Experimental results

Q: What refractive index has been measured for SiO2 (amorphous, at 589 nm, Type I, electrically fused quartz)?
A: 1.4587.

Task: give the experimental result for CaAl2Si2O8 (P-1, at 589 nm, anorthite, middle principal value).
Answer: refractive index 1.585

Task: give the experimental result for K (film, at 188 nm, evaporated).
Answer: refractive index 0.89

Q: What refractive index has been measured for CaSO4 (at 589 nm, anhydrite (insoluble, orthorhombic), greatest principal value)?
A: 1.614.

Q: What refractive index has been measured for KNbO3 (orthorhombic, greatest principal value)?
A: 2.329.

Task: give the experimental result for ZnS (at 5000 nm, cubic).
Answer: refractive index 2.3

Q: What refractive index has been measured for Tl2Fe(SO4)2(H2O)6 (at 589 nm, least principal value)?
A: 1.5929.

Task: give the experimental result for Y3Al5O12 (7.5% Yb-doped).
Answer: refractive index 1.82

Task: give the experimental result for Al (at 516.6 nm).
Answer: refractive index 0.826

Q: What refractive index has been measured for CaZrBAl9O18 (P63, at 589 nm, painite, along c)?
A: 1.787.

Q: What refractive index has been measured for Mg(UO2)2(PO4)2(H2O)8 (at 589 nm, least principal value)?
A: 1.559.

Task: give the experimental result for CuTeO3(H2O) (Pmma, at 589 nm, graemite, least principal value).
Answer: refractive index 1.92

Q: What refractive index has been measured for GaAs (at 206.6 nm)?
A: 1.264.

Task: give the experimental result for TiOSO4(H2O)2 (at 589 nm, greatest principal value).
Answer: refractive index 1.688

Q: What refractive index has been measured for (UO2)3(AsO4)2(H2O)12 (at 589 nm, troegerite, greatest principal value)?
A: 1.63.

Q: What refractive index has been measured for LiNbO3 (at 1287.7 nm, in the basal plane)?
A: 2.2211.

Q: What refractive index has been measured for BaF2 (nominal over transparency range)?
A: 1.47.

Q: What refractive index has been measured for Y3Al5O12 (Ia-3d, at 1064 nm, garnet, Nd-doped, about 1 at.%)?
A: 1.82.

Task: give the experimental result for Ca3Al2(SiO4)3 (Ia-3d, at 589 nm, garnet (grossular), natural gem mineral).
Answer: refractive index 1.74

Q: What refractive index has been measured for KOH (at 589 nm, orthorhombic, greatest principal value)?
A: 1.497.

Task: give the experimental result for FeAl2(PO4)2(OH)2(H2O)6 (P-1, at 589 nm, vauxite, least principal value).
Answer: refractive index 1.551

Q: What refractive index has been measured for (NH4)8Ce(SO4)6(H2O)5 (at 589 nm, least principal value)?
A: 1.531.

Q: What refractive index has been measured for KAlSi3O8 (at 589 nm, orthoclase, natural, Or90.5Ab7.1An2.4, greatest principal value)?
A: 1.5236.

Task: give the experimental result for KAlSiO4 (at 589 nm, kaliophilite, orthorhombic, middle principal value).
Answer: refractive index 1.536